Reported measurements

| composition | unit cell, measured |
|---|---|
| SiO2 (P213, high cristobalite, 1573 K) | a = 7.15 Å |